{"formula": "LiClO4(H2O)3 (at 1064 nm, hexagonal, d31, magnitude, sign undetermined)", "source": "experimental", "second-harmonic coefficient [pm/V]": 0.22}
{"formula": "BeO (at 1064 nm, d31, relative to quartz d11)", "source": "experimental", "second-harmonic coefficient [pm/V]": -0.15}
{"formula": "KNbO3 (at 1064 nm, orthorhombic, class mm2, d31)", "source": "experimental", "second-harmonic coefficient [pm/V]": -13}
{"formula": "AgGaSe2 (I-42d, d14, wavelength range 0.5-12.5 um)", "source": "experimental", "second-harmonic coefficient [pm/V]": 33}
{"formula": "LiNbO3 (d33, congruent)", "source": "experimental", "second-harmonic coefficient [pm/V]": -27}
{"formula": "KH2PO4 (at 1058.2 nm, tetragonal, d14)", "source": "experimental", "second-harmonic coefficient [pm/V]": 0.49}
{"formula": "RbH2PO4 (at 694.3 nm, d36, measured relative to KDP)", "source": "experimental", "second-harmonic coefficient [pm/V]": 0.41}
{"formula": "ZnGeP2 (at 10600 nm, d36)", "source": "experimental", "second-harmonic coefficient [pm/V]": 69}
{"formula": "K3Li2Nb5O15 (at 1064 nm, tetragonal, class 4mm, d33)", "source": "experimental", "second-harmonic coefficient [pm/V]": 11}
{"formula": "LiNbO3 (at 852 nm, d33)", "source": "experimental", "second-harmonic coefficient [pm/V]": 26}
{"formula": "LiTaO3 (at 1313 nm, d33, absolute value)", "source": "experimental", "second-harmonic coefficient [pm/V]": 11}
{"formula": "ZnSe (at 4700 nm, cubic, d14, relative to GaAs d14 = 94 pm/V)", "source": "experimental", "second-harmonic coefficient [pm/V]": 20}